Cu3SbSe4 (sphalerite, optical, 300 K) by measurement -> optical gap 0.31 eV
CdTe (film, cubic, CdCl2 treated, electroplated at 85 C, Tauc plot) by measurement -> optical gap 1.46 eV
SrGa2O4 (optical absorption) by measurement -> optical gap 4.7 eV
AgGaS2 by measurement -> optical gap 2.62 eV
TiO2 (film, sol-gel film on glass annealed at 500 C, mixed anatase and brookite, UV-visible-NIR spectroscopy) by measurement -> optical gap 3.3 eV
BiOCl (P4/nmm, powder, tetragonal, diffuse reflectance Tauc plot) by measurement -> optical gap 3.44 eV
GaP (optical absorption edge, 4 K) by measurement -> optical gap 2.33 eV
Bi2(Te0.70Se0.30)3 (film, 9e+18 carriers per cm³, n-type, not corrected for Burstein-Moss shift, FTIR transmission, 298 K) by measurement -> optical gap 0.38 eV